- UPt3 (very weak small-moment order, possibly related to crystal imperfections): magnetic order (experimental) antiferromagnetic
- TmAl (noncollinear, metamagnetic in applied field): magnetic order (experimental) antiferromagnetic
- La2CuO4 (undoped insulator): magnetic order (experimental) antiferromagnetic
- TiBe1.7Cu0.3: magnetic order (experimental) ferromagnetic